When ZrB2 (film, 100 g load, boride layer grown on metal at 1300 C for 5 h) is measured, the microindentation hardness is 21 GPa.
When ZrN (Berkovich indenter, 2 N load) is measured, the microindentation hardness is 20.74 GPa.
When NbB2 (load 0.3 N, 298 K) is measured, the microindentation hardness is 25.5 GPa.
Researchers measured GaN (300 K) and found that its microindentation hardness is 12 GPa.